Reported measurements

Q: What ordered moment has been measured for Nd2Fe17N2.4 (9d site, for Fe, 295 K)?
A: 1.5 μB.

Q: What ordered moment has been measured for NdCo4B (P6/mmm, 2c site, for Co, 2 K)?
A: 1.6 μB.